Values from experiment

[experimental] LiF (experimental): surface energy = 0.34 J/m²
[experimental] Si (Fd-3m, (311) face, diamond): surface energy = 1.38 J/m²
[experimental] BaF2 ((111) face, effective fracture surface energy, in liquid N2, 77 K): surface energy = 0.28 J/m²
[experimental] MgO ((100) face, in vacuum, 77 K): surface energy = 1.28 J/m²
[experimental] BaF2 (fracture surface energy of cleavage plane, in liquid nitrogen, 77 K): surface energy = 0.31 J/m²
[experimental] CaF2 ((111) face, in liquid nitrogen, 77 K): surface energy = 0.4 J/m²
[experimental] Si ((111) face, in liquid nitrogen, 77 K): surface energy = 1.24 J/m²
[experimental] BaF2 ((111) face, low temperature): surface energy = 0.28 J/m²
[experimental] MgO ((100) face, NaCl structure): surface energy = 1.2 J/m²
[experimental] NaCl ((001) face, in liquid nitrogen, 77 K): surface energy = 0.317 J/m²
[experimental] CaF2 (298 K): surface energy = 0.45 J/m²
[experimental] Si ((111) face): surface energy = 1.23 J/m²